{"formula": "Ni50Mn35In15 (10M martensite)", "source": "lab-measured", "unit cell": "a = 4.39 Å, b = 5.88 Å, c = 21.18 Å"}
{"formula": "ZnS (300 K)", "source": "lab-measured", "unit cell": "a = 5.41 Å"}
{"formula": "MnTe0.6Se0.4 (P63/mmc, NiAs type)", "source": "lab-measured", "unit cell": "a = 4 Å, c = 6.55 Å"}
{"formula": "NH4H2PO2 (F5_7 orthorhombic)", "source": "lab-measured", "unit cell": "a = 3.98 Å, b = 7.57 Å, c = 11.47 Å"}
{"formula": "Tl2Mo9S11 (R-3)", "source": "lab-measured", "unit cell": "a = 9.3 Å, c = 35.37 Å"}
{"formula": "Tl2Ba2CaCu2O8 (Tl-2212, self-flux grown, nominal oxygen content)", "source": "lab-measured", "unit cell": "a = 3.85 Å"}
{"formula": "MnFe2O4 (Fd-3m, spinel, regression of lattice parameter data, value at 0 C, 273 K)", "source": "lab-measured", "unit cell": "a = 8.5 Å"}
{"formula": "La1.50Sr0.50CuO3.85 (powder, tetragonal oxygen-deficient K2NiF4 type)", "source": "lab-measured", "unit cell": "a = 3.77 Å, c = 13.2 Å"}